Experimental results

Researchers measured Be(OH)2 (298 K) and found that its density is 1.9 g/cm³. When Ga2Te5 (tetragonal) is measured, the density is 5.85 g/cm³. Researchers measured Pb3TeO5 (powder, cubic, calculated from X-ray cell) and found that its density is 6.65 g/cm³. Researchers measured LiClO4(H2O)3 (P63mc) and found that its density is 1.89 g/cm³. When Cu2O (cuprite, 298 K) is measured, the density is 6 g/cm³. When BeSiN2 (P63mc, wurtzite) is measured, the density is 3.12 g/cm³. When Ca2MgSi2O7 (P-421m, akermanite, from X-ray cell) is measured, the density is 2.944 g/cm³. When Cu2S (high-chalcocite, hexagonal (II), 425 K) is measured, the density is 5.786 g/cm³. When ZrO2 (P212121, orthorhombic P2_12_12_1) is measured, the density is 6.06 g/cm³. Researchers measured XeF2 (body-centred tetragonal, 298 K) and found that its density is 4.32 g/cm³. Researchers measured CaO (approximate, 293 K) and found that its density is 3.32 g/cm³. Researchers measured Sb (hexagonal, specific gravity of natural mineral) and found that its density is 6.7 g/cm³. Researchers measured Al2O3 (α (sapphire)) and found that its density is 3.98 g/cm³. Researchers measured Ca14Nb2(Si2O7)4O6F2 (Pc, niocalite, calculated from X-ray cell) and found that its density is 3.3 g/cm³. Researchers measured CdHg(SCN)4 (I-4) and found that its density is 3.3 g/cm³. When Po (293 K) is measured, the density is 9.155 g/cm³. Researchers measured Pt0.9505Au0.0495 and found that its density is 21.4 g/cm³. When Fe (polycrystal, tube 1) is measured, the density is 7.82 g/cm³. Researchers measured Cu0.091Ni0.909 (polycrystal, 293 K) and found that its density is 8.9 g/cm³. When NaNO3 (R-3c, nitronatrite) is measured, the density is 2.27 g/cm³. When K0.47Na0.47Li0.06NbO3 (Amm2, ceramic, orthorhombic, X-ray density; coexisting with tetragonal phase, 298 K) is measured, the density is 4.48 g/cm³. Researchers measured RuAsS (ruarsite) and found that its density is 7.08 g/cm³. Researchers measured HgBr2 (given as specific gravity) and found that its density is 6.053 g/cm³. Researchers measured TiN (film, plasma-enhanced ALD film, 1.8 at.% O impurity) and found that its density is 5.29 g/cm³.